Experimental results

In the laboratory, Pb3TeO5 (orthorhombic) shows a unit cell of a = 5.5 Å, b = 6.6 Å, c = 11.5 Å.
In the laboratory, IrI3 (AlCl3 type) shows a unit cell of a = 6.74 Å, b = 11.75 Å, c = 6.8 Å.
In the laboratory, CdS (P63mc, wurtzite, 300 K) shows a unit cell of a = 4.16 Å, c = 6.76 Å.
According to lab measurements, NH4MnF3 (Pm-3m, cubic perovskite, 298 K) has a unit cell of a = 4.238 Å.
In the laboratory, Mn5Si3 shows a unit cell of a = 6.912 Å, c = 4.812 Å.
In the laboratory, Pr(OH)3 (hexagonal) shows a unit cell of a = 6.45 Å, c = 3.77 Å.
In the laboratory, Th7Ni3 (P63mc, Th7Fe3 type) shows a unit cell of a = 9.86 Å, c = 6.23 Å.
According to lab measurements, Fe3O4 (powder, magnetite, submicron powder, median grain 79 nm, reduced to stoichiometry) has a unit cell of a = 8.39 Å.
According to lab measurements, TlBa2CaCu2O7 (P4/mmm, tetragonal, oxygen-deficient, O7-delta) has a unit cell of a = 3.857 Å, c = 12.754 Å.
According to lab measurements, (NH4)3AlF6 (J2_1 or related) has a unit cell of a = 8.92 Å.
According to lab measurements, CaFe0.95Ni0.05AsF (P4/nmm, ZrCuSiAs structure) has a unit cell of a = 3.879 Å, c = 8.578 Å.
In the laboratory, VSe2 (P-3m1, CdI2 type) shows a unit cell of a = 3.355 Å, c = 6.134 Å.
According to lab measurements, Pb2SeO5 (monoclinic) has a unit cell of a = 13.94 Å, b = 5.78 Å, c = 7.25 Å.
In the laboratory, ZnSO4 (orthorhombic) shows a unit cell of a = 8.6 Å, b = 6.7 Å, c = 4.8 Å.
In the laboratory, YBa2Cu3O7 (orthorhombic) shows a unit cell of a = 3.82 Å, b = 3.89 Å, c = 11.67 Å.
According to lab measurements, NbO1.65F1.39 (Pm-3m, ReO3 type) has a unit cell of a = 3.906 Å.